In the laboratory, MgAl2(SO4)4(H2O)22 (P2, at 589 nm, pickeringite, least principal value) shows a refractive index of 1.5.

In the laboratory, Ca2Al2.19Fe0.81Si3O12(OH) (at 589 nm, epidote, least principal value) shows a refractive index of 1.7.

According to lab measurements, Na0.8Ca0.2Al1.2Si2.8O8 (at 589 nm, low-temperature plagioclase (oligoclase), middle principal value) has a refractive index of 1.5.

In the laboratory, MnTiO3 (at 589 nm, trigonal, in the basal plane) shows a refractive index of 2.5.

According to lab measurements, Na4OHSi3Al3O12 (at 589 nm, sodalite) has a refractive index of 1.5.

According to lab measurements, Ca2Al1.5Mn1.5(SiO4)3OH (at 589 nm, piemontite, greatest principal value) has a refractive index of 1.8.

According to lab measurements, CaMoO4 (I41/a, in the basal plane) has a refractive index of 2.

According to lab measurements, GaP (at 600 nm, 300 K) has a refractive index of 3.4.

According to lab measurements, CaFeSi2O6 (C2/c, at 589 nm, hedenbergite, natural crystal from Tunaberg, greatest principal value) has a refractive index of 1.8.

According to lab measurements, EuTe (Fm-3m, at 4f-5d absorption edge, 2.0 eV) has a refractive index of 2.7.

According to lab measurements, P (red, long-wavelength limit) has a refractive index of 2.6.

According to lab measurements, NH4Eu(SeO4)2 (at 589 nm, least principal value) has a refractive index of 1.7.

According to lab measurements, CdO (Fm-3m, at 671 nm, monteponite) has a refractive index of 2.5.

According to lab measurements, GeSe4 (amorphous, at 3000 nm) has a refractive index of 2.4.

According to lab measurements, (NH4)2Mg(SO4)2(H2O)6 (at 486.1 nm, boussingaultite, least principal value) has a refractive index of 1.5.

According to lab measurements, CaHPO4 (at 589 nm, monetite, approximate, middle principal value) has a refractive index of 1.6.

In the laboratory, BaBr2(H2O)2 (C2/c, at 589 nm, monoclinic, least principal value) shows a refractive index of 1.7.

In the laboratory, CsCl (Fm-3m, B1, high-temperature phase, above 445 C) shows a refractive index of 1.5.

According to lab measurements, C (at 5000 nm, diamond) has a refractive index of 2.4.

In the laboratory, NaCaAlF6(H2O) (P21/c, at 589 nm, thomsenolite, greatest principal value) shows a refractive index of 1.4.

According to lab measurements, KFe7(OH)7(PO4)5(H2O)8 (at 589 nm, least principal value) has a refractive index of 1.8.

In the laboratory, NaAlSi2O6 (C2/c, at 589 nm, jadeite, greatest principal value) shows a refractive index of 1.7.

According to lab measurements, KMgCl3(H2O)6 (at 589 nm, carnallite, orthorhombic, middle principal value) has a refractive index of 1.5.

According to lab measurements, NaB5O8(H2O)5 (at 589 nm, sborgite, middle principal value) has a refractive index of 1.4.